Researchers measured Er2S3 (monoclinic) and found that its density is 6.21 g/cm³.